Values from experiment

EuGa2Se4 (orthorhombic) by measurement -> density 5.48 g/cm³
Mg(UO2)2(PO4)2(H2O)10 (saléeite) by measurement -> density 3.27 g/cm³
NiSb (hexagonal) by measurement -> density 8.23 g/cm³
AlO(OH) (diaspore, printed as specific gravity) by measurement -> density 3.4 g/cm³
Bi2Mo2O9 (I-4m2, β, tetragonal) by measurement -> density 6.39 g/cm³
Cr (hydrogen removed, 99.5-99.7% Cr, direct determination, 298 K) by measurement -> density 7.138 g/cm³
Fe(OH)2 (given as specific gravity) by measurement -> density 3.4 g/cm³
Ca(NH2)2 by measurement -> density 1.73 g/cm³
Fe1.71Co0.29P (hexagonal, metastable phase, Fe:Co 85:15 by weight) by measurement -> density 6.9 g/cm³
K2S2 (P-62m, Na2O2 type, sample heated to 320 C under N2) by measurement -> density 1.89 g/cm³
BaAl2(CO3)2(OH)4(H2O) (Pnma, dresserite) by measurement -> density 2.96 g/cm³
Gd2SiO5 (Ce-activated, 298 K) by measurement -> density 6.71 g/cm³
AgGaGe4S10 (orthorhombic, calculated from X-ray cell) by measurement -> density 3.402 g/cm³
AgTe (empressite, given as specific gravity) by measurement -> density 7.5 g/cm³
Yb2O3 by measurement -> density 9.21 g/cm³
Fe0.91Si0.09 (298 K) by measurement -> density 7.601 g/cm³
Po (one allotrope, not named, 293 K) by measurement -> density 9.3 g/cm³
TiB2 (hexagonal, theoretical density) by measurement -> density 4.52 g/cm³
CaMn2Be3(SiO4)3 (P21/c, trimerite, from X-ray cell) by measurement -> density 3.47 g/cm³
Cu3In5Se9 by measurement -> density 5.568 g/cm³
Al7BSi3O18 (dumortierite) by measurement -> density 3.31 g/cm³
Sc (hcp, 300 K) by measurement -> density 2.989 g/cm³
Na4Si4Se10 (orthorhombic, experimental density) by measurement -> density 3.47 g/cm³
Al (EC (electrical conductor) grade, 293 K) by measurement -> density 2.703 g/cm³
Cu6WSnS8 (kiddcreekite, cubic, calculated from X-ray cell) by measurement -> density 4.88 g/cm³
Gd2(SO4)3(H2O)8 (C2/c, monoclinic) by measurement -> density 3.01 g/cm³
CoTiO3 by measurement -> density 4.987 g/cm³
CaFeSi2O6 (C2/c, hedenbergite) by measurement -> density 3.62 g/cm³
Pu (δ', 750 K) by measurement -> density 16.01 g/cm³
Ho4S3(Si2O7) (tetragonal, from X-ray lattice parameters) by measurement -> density 6.659 g/cm³
Cu2ZnSiS4 (β, orthorhombic, 180 K) by measurement -> density 3.981 g/cm³
FeScSi2 (Cmce, X-ray density) by measurement -> density 4.52 g/cm³